Experimental results

Experiment gives CoSbS (P213, ullmannite type, high-pressure modification, 298 K) a unit cell of a = 5.844 Å.
Experiments find that Na2LiGd(CO3)3 (Fd-3m, approximate value) has a unit cell of a = 14.4 Å.
Experiments find that HoCu2Si2 (I4/mmm, powder, ThCr2Si2 type, 300 K) has a unit cell of a = 3.951 Å, c = 9.972 Å.
Experiments find that Rh2FeGe (L21 type, tetragonally distorted) has a unit cell of a = 5.764 Å, c = 6.191 Å.